formula, source, unit cell
K3Co(NO2)6 (J2_1 or related), experimental, a = 10.45 Å
Se (α-monoclinic), experimental, "a = 9.054 Å, b = 9.083 Å, c = 11.6 Å"
"RuBr3 (powder, hexagonal)", experimental, "a = 12.924 Å, c = 5.86 Å"
"ScFeZn6O9 (P63/mmc, (1,6)-type)", experimental, a = 3.264 Å
NbC0.48 (ε-Fe2N type), experimental, "a = 5.402 Å, c = 4.959 Å"
"NiZnSnO4 (Fd-3m, spinel)", experimental, a = 8.55 Å
Cu3PS4, experimental, a = 7.29 Å
Cu2CoSnSe4 (tetragonal), experimental, c = 11.329 Å
LiK2InAs2 (orthorhombic), experimental, "a = 12.853 Å, b = 15.514 Å, c = 6.392 Å"
"ErFe2H3.5 (Fd-3m, MgCu2 type, 298 K)", experimental, a = 7.83 Å
CuSeO4(H2O)5 (triclinic), experimental, "a = 6.224 Å, b = 10.872 Å, c = 6.081 Å"
"Zn0.5Fe1.5SnS4 (ceramic, cubic)", experimental, a = 10.34 Å
YbBa2Cu4O8 (124), experimental, "a = 3.846 Å, b = 3.871 Å, c = 27.231 Å"
Y2Pb(SiS4)2, experimental, c = 25.974 Å
"CaY(CO3)2F (synchysite-(Y), natural mineral, some Ce for Y)", experimental, "a = 12.039 Å, b = 6.96 Å, c = 18.436 Å"
NaNbO3 (orthorhombic perovskite type), experimental, "a = 5.512 Å, b = 5.577 Å, c = 3.885 Å"